## NaAlSi3O8 (for Na, 873 to 1213 K)
Experimental results
activation energy of diffusion: 1.52 eV

## SiO2 (amorphous, fused silica, molecular O2 diffusion, for O2)
Experimental results
activation energy of diffusion: 1.17 eV